Experimental results

Researchers measured Fe (α, below 1800 K, for H) and found that its activation energy of diffusion is 10 kJ/mol.
When Cu (for P, 847 to 1319 K) is measured, the activation energy of diffusion is 136 kJ/mol.
When CaMgSi2O6 (C2/c, diopside, nominally dry, for O) is measured, the activation energy of diffusion is 431 kJ/mol.
When Li (polycrystal, for In, 348 to 443 K) is measured, the activation energy of diffusion is 66.44 kJ/mol.
Researchers measured V0.005Zr0.995 (polycrystal, for V, 1166 to 1480 K) and found that its activation energy of diffusion is 112.47 kJ/mol.
When BaO (for Ba, 1473 to 1673 K) is measured, the activation energy of diffusion is 386.09 kJ/mol.
When Zn (for Zn, in the basal plane, 513 to 691 K) is measured, the activation energy of diffusion is 96.2 kJ/mol.
Researchers measured Al (for H, 573 to 673 K) and found that its activation energy of diffusion is 58.7 kJ/mol.
When Ge (for Fe, 1048 to 1203 K) is measured, the activation energy of diffusion is 105 kJ/mol.
When Al (polycrystal, for Zn, 613 to 893 K) is measured, the activation energy of diffusion is 120.4 kJ/mol.
When AgCl (for Zn, 482 to 623 K) is measured, the activation energy of diffusion is 74.1 kJ/mol.
Researchers measured FeO (iron-deficient, 53.0 at% O, for Fe, 1073 to 1383 K) and found that its activation energy of diffusion is 135 kJ/mol.